Values from experiment

[measured] CrO2 (rutile or MoO2 type): Curie temperature = 392 K
[measured] Ni (polycrystal, coarse-grained): Curie temperature = 631 K
[measured] SmCo4B4: Curie temperature = 176 K
[measured] Y3Fe5O12 (garnet): Curie temperature = 550.41 K